In the laboratory, Li0.5FeGa1.5O4 (quenched from 1200 °C, 78 K) shows a saturation moment per atom of 0.11 μB.
In the laboratory, MgFe2O4 (Fd-3m, polycrystal, spinel, quenched from 900 C) shows a saturation moment per atom of 0.26 μB.
According to lab measurements, YFe10Si2 (I4/mmm, ThMn12 type, 77 K) has a saturation moment per atom of 1.1 μB.
According to lab measurements, Co2FeSi (Fm-3m, film, L2_1, sputtered film, about 10% atomic disorder, extrapolated to 0 K, 0 K) has a saturation moment per atom of 1.2 μB.